Laboratory data

compound	diffusion prefactor D0 (measured) [cm²/s]
MgO (Fm-3m, rocksalt, for Cr)	0.001
Al2O3 (polycrystal, for Th, 1473 to 1673 K)	0.01
Ge (for Au)	225
GaSb (for Cd, 770 to 900 K)	1.5e-06
SiO2 (amorphous, for Cu, 523 to 573 K)	2.5e-08
Hf (α, contains 2.1% Zr, for Hf, in the basal plane, 1493 to 1883 K)	0.28
Mo0.2U0.8 (γ, interdiffusion, for Mo, 1123 to 1323 K)	0.003
V (Im-3m, bcc, high-temperature term of two-exponential fit, for V)	7.5